Reported measurements

When H2O (ice, 273 K) is measured, the density is 900 kg/m³.

When C (Fd-3m, diamond, 293 K) is measured, the density is 3513 kg/m³.

When CoO is measured, the density is 6430 kg/m³.

Researchers measured N2 (solid) and found that its density is 1035 kg/m³.